Measured properties

By experiment, one obtains for LiMgVO4 (spinel, high-pressure phase) a unit cell of a = 8.27 Å.

Measurements on NH4Fe(SO4)2 (H3_2) yield a unit cell of a = 4.84 Å, c = 8.33 Å.

By experiment, one obtains for Tb2O1.7F0.3Bi (I4/mmm, polycrystal, ThCr2Si2 type, nominal F content, impurity phases present) a unit cell of a = 3.904 Å, c = 13.178 Å.

Measurements on TiN (Fm-3m, NaCl type) yield a unit cell of a = 4.238 Å.

Measurements on KCN (rock-salt type (radical centres), phase stable above -60 C) yield a unit cell of a = 6.51 Å.

By experiment, one obtains for Li4GeS4 (orthorhombic) a unit cell of a = 14.001 Å, b = 7.766 Å, c = 6.193 Å.

By experiment, one obtains for Gd2Si2O7 (orthorhombic) a unit cell of a = 13.87 Å, b = 5.073 Å, c = 8.33 Å.

By experiment, one obtains for KSnOPO4 a unit cell of c = 10.738 Å.